Values from experiment

| formula | band gap [eV], measured |
|---|---|
| ZnSe (F-43m, zincblende, direct, cryogenic temperature) | 2.8 |
| B (thermal gap from intrinsic conduction, resistance versus temperature) | 1.4 |
| ZrO2 (yttria-stabilised) | 5.8 |
| Ga0.5In0.5P (film, CuPt-type ordered, ordered alloy, grown by MOCVD, 300 K) | 1.9 |
| In0.5Ga0.5As (approximately lattice matched to InP) | 0.8 |
| AlN | 6.2 |
| InSb (F-43m, zincblende, direct, cryogenic temperature) | 0.2 |
| B (β (rhombohedral)) | 1.6 |
| WS2 (indirect, n-type) | 1.4 |
| B (R-3m, beta-rhombohedral, thermal gap from intrinsic conduction, average of three crystals, intrinsic resistivity vs temperature) | 1.4 |
| Si (Fd-3m, diamond structure) | 1.0 |
| NiO (Fm-3m, NaCl type) | 4.0 |
| PbSe (Fm-3m, rock salt, direct, at zone edge along <111>, 290 K) | 0.3 |
| SiO2 (α-quartz) | 8.9 |
| InN (P63mc, film, 6e+18 carriers per cm³, wurtzite, n-type, carrier-renormalized gap, Burstein-Moss shift removed by line-shape analysis, spectroscopic ellipsometry, 298 K) | 0.6 |
| LiF (Fm-3m, rock-salt, approximate) | 14.0 |
| NiO (bunsenite) | 3.5 |
| CdSe (hexagonal, direct, 300 K) | 1.7 |
| Si (powder, type II clathrate, guest-free Si136) | 1.9 |
| CuIn0.77Ga0.23Se2 (film, solar cell absorber) | 1.1 |
| Ga0.5In0.5P | 1.9 |
| Nb3Se5Cl7 (P21/m, monoclinic, 300 K) | 1.5 |
| Hg0.8Cd0.2Te (rounded value, 77 K) | 0.1 |
| Ag0.22In0.22Zn1.56S2 (solid solution photocatalyst, Pt-loaded) | 2.3 |
| ZnS (direct, 0 K) | 3.9 |
| CdS (cubic, 0 K value, 0 K) | 2.4 |
| GaAs (300 K) | 1.5 |
| ZnS | 3.9 |
| NaBr (at zone centre, hydrogenic extrapolation of exciton lines, exciton series limit, 85 K) | 7.1 |
| CuAl0.2Ga0.8Se2 (from A exciton series, wavelength-modulated reflectivity, 10 K) | 1.9 |
| InAs (bulk, 300 K) | 0.4 |
| Cu2ZnSnSe4 (kesterite, direct, approximate, 298 K) | 1.0 |